Values from experiment

Experiment gives YBa2Cu3O7 (in the basal plane, 293 K) a linear thermal expansion coefficient of 10 10⁻⁶/K. Experiments find that ZrC (298 to 773 K) has a linear thermal expansion coefficient of 6.1 10⁻⁶/K. Experiments find that Zr (α, 273 to 373 K) has a linear thermal expansion coefficient of 6.3 10⁻⁶/K. Experiments find that Ba3(B3O6)2 (R3, β, in the basal plane) has a linear thermal expansion coefficient of 4 10⁻⁶/K. Experiment gives Hf2Be21 (polycrystal, 300 to 922 K) a linear thermal expansion coefficient of 14 10⁻⁶/K. Experiments find that Al2O3 (R-3c, corundum, mean up to 1500 °C, along a) has a linear thermal expansion coefficient of 8 10⁻⁶/K. Experiments find that Be (α hcp, 298 to 373 K) has a linear thermal expansion coefficient of 12 10⁻⁶/K. Experiments find that CsI (Pm-3m, CsCl type) has a linear thermal expansion coefficient of 47 10⁻⁶/K. Experiment gives Si3N4 (β, 300 K) a linear thermal expansion coefficient of 1 10⁻⁶/K. Experiments find that AlN (P63mc, film, wurtzite, epitaxial layers, in the basal plane, 293 to 1073 K) has a linear thermal expansion coefficient of 5.3 10⁻⁶/K. Experiment gives Pb (291 K) a linear thermal expansion coefficient of 29 10⁻⁶/K. Experiments find that Ba2MnMoO6 (perovskite, oxygen-deficient, in H2, 873 to 1173 K) has a linear thermal expansion coefficient of 16 10⁻⁶/K. Experiments find that Fe (100 K) has a linear thermal expansion coefficient of 5.6 10⁻⁶/K. Experiments find that Cu (298 K) has a linear thermal expansion coefficient of 17 10⁻⁶/K. Experiment gives InAs (F-43m, zincblende) a linear thermal expansion coefficient of 5 10⁻⁶/K. Experiments find that Al6Si2O13 (mullite, discontinuous crystalline fibre) has a linear thermal expansion coefficient of 5.1 10⁻⁶/K. Experiments find that SiC (ceramic, pressureless sintered, 3.2 g/cm3) has a linear thermal expansion coefficient of 4 10⁻⁶/K. Experiment gives Sm2S3 a linear thermal expansion coefficient of 12 10⁻⁶/K. Experiments find that Ta (commercially pure, 1366 K) has a linear thermal expansion coefficient of 6.5 10⁻⁶/K. Experiments find that Al2O3 (ruby, Cr-doped laser rod) has a linear thermal expansion coefficient of 5.8 10⁻⁶/K. Experiment gives Al2O3 (alpha (corundum), in the basal plane, 1200 K) a linear thermal expansion coefficient of 7.8 10⁻⁶/K. Experiments find that Mg2Si (200 K) has a linear thermal expansion coefficient of 12 10⁻⁶/K. Experiments find that PrBa0.8Ca0.2CoCuO5 (P4/mmm, tetragonal double perovskite, mean; oxygen content 5+delta, includes lattice oxygen loss on heating, 298 to 1173 K) has a linear thermal expansion coefficient of 16 10⁻⁶/K. Experiments find that CsF (Fm-3m, B1, 303 to 348 K) has a linear thermal expansion coefficient of 32 10⁻⁶/K.